Reported measurements

Researchers measured Sr(Cr0.5W0.5)O3 (Fm-3m, (NH4)3FeF6 type) and found that its unit cell is a = 7.82 Å.
Researchers measured Am2C3 (I-43d, powder, D5c) and found that its unit cell is a = 8.28 Å.
Researchers measured Mg2Gd (Fd-3m, Cu2Mg type) and found that its unit cell is a = 8.58 Å.
When KF(Ca6(SO4)(GeO4)2O)2 (hexagonal) is measured, the unit cell is c = 41.51 Å.
When Pd2Si (P-62m, Fe2P type) is measured, the unit cell is a = 6.5 Å, c = 3.43 Å.
Researchers measured NiO (Fm-3m, rocksalt, bulk) and found that its unit cell is a = 4.18 Å.
When LiCaAlF6 (P-31c) is measured, the unit cell is a = 5.01 Å, c = 9.64 Å.
When NaCo(H2O)2(BP2O8)(H2O) (hexagonal) is measured, the unit cell is a = 9.45 Å.
Researchers measured Ni3Sn4 (Ni3Sn4 type) and found that its unit cell is b = 4.06 Å.
When CeInAu (P-62m, powder, Fe2P type) is measured, the unit cell is c = 4.25 Å.
When Kr (Fm-3m, fcc, 80 K) is measured, the unit cell is a = 5.72 Å.
Researchers measured ZnO (bulk) and found that its unit cell is c = 5.21 Å.
Researchers measured LuRhSn (P-62m, Fe2P type) and found that its unit cell is a = 7.53 Å, c = 3.65 Å.
When K2.38Sb3.62Ti0.38O11 is measured, the unit cell is a = 21.05 Å, b = 10.23 Å, c = 10.12 Å.
Researchers measured NaZn13 (cF112) and found that its unit cell is a = 12.28 Å.
When AsH3 (cubic, molecular centres on fcc lattice) is measured, the unit cell is a = 6.4 Å.
When Na2PbO2 (Na2PbO2 type, orthorhombic) is measured, the unit cell is a = 16.83 Å, b = 6.94 Å, c = 5.88 Å.
When Ni2In (P63/mmc, β, Ni2In type) is measured, the unit cell is a = 4.18 Å, c = 5.13 Å.
When KGa(SO4)2(H2O)12 (Pa-3, α-alum) is measured, the unit cell is a = 12.22 Å.
Researchers measured In2Bi (P63/mmc, C7) and found that its unit cell is a = 5.5 Å, c = 6.58 Å.
Researchers measured Na2Mg2Fe(AsO4)3 (badalovite, natural crystal, minor Ca, Al and Zn substitution) and found that its unit cell is a = 11.9 Å, b = 12.78 Å, c = 6.66 Å.
When Gd2Fe2C3 (primitive hexagonal) is measured, the unit cell is a = 8.39 Å, c = 10.26 Å.
When Gd (293 K) is measured, the unit cell is a = 3.63 Å, c = 5.78 Å.
When ThTi2O6 (powder, brannerite) is measured, the unit cell is a = 9.8 Å, b = 3.82 Å, c = 7.02 Å.